CaCuO₂ is characterized by a forbidden gap of around 1.5 eV.

Calcium monosulfide (CaS) has a 4.4 eV forbidden gap.